[measured] Lu2Fe17 (P63/mmc, hexagonal, ferromagnetic to incommensurate helimagnetic transition): Curie temperature = 150 K